## Na0.78K0.22AlSiO4 (nepheline, along a, 300 K)
Experimental results
linear thermal expansion coefficient: 11 10⁻⁶/K

## SiC (ceramic, hot isostatically pressed, 0% open porosity, 293 to 1273 K)
Experimental results
linear thermal expansion coefficient: 4.5 10⁻⁶/K

## Al2O3 (along c)
Experimental results
linear thermal expansion coefficient: 9.3 10⁻⁶/K

## NaAlSi2O6 (jadeite, along b, 297 to 1073 K)
Experimental results
linear thermal expansion coefficient: 10 10⁻⁶/K

## Yb2O3
Experimental results
linear thermal expansion coefficient: 8.4 10⁻⁶/K

## Al18B4O33 (whisker)
Experimental results
linear thermal expansion coefficient: 4.2 10⁻⁶/K

## NiO (373 to 873 K)
Experimental results
linear thermal expansion coefficient: 12 10⁻⁶/K

## Si (rounded mean between ambient and growth temperature 900 K higher)
Experimental results
linear thermal expansion coefficient: 4 10⁻⁶/K

## Gd3Ga5O12 (Ia-3d, garnet)
Experimental results
linear thermal expansion coefficient: 9.2 10⁻⁶/K

## MnF2 (P42/mnm, rutile, along c, 298 K)
Experimental results
linear thermal expansion coefficient: 13 10⁻⁶/K

## Bi2V0.85Ti0.15O5.5 (γ, oxygen-deficient (5.5-δ), 873 to 1073 K)
Experimental results
linear thermal expansion coefficient: 9.9 10⁻⁶/K

## MoBe12 (mean, 80-2700 F, 300 to 1755 K)
Experimental results
linear thermal expansion coefficient: 17 10⁻⁶/K

## Al2SiO5 (Pnma, sillimanite, 298 to 573 K)
Experimental results
linear thermal expansion coefficient: 3.2 10⁻⁶/K

## BaAl2Si2O8 (ceramic)
Experimental results
linear thermal expansion coefficient: 4 10⁻⁶/K

## S (350 K)
Experimental results
linear thermal expansion coefficient: 88 10⁻⁶/K

## Zr (P63/mmc, α, hcp, in the basal plane)
Experimental results
linear thermal expansion coefficient: 5.7 10⁻⁶/K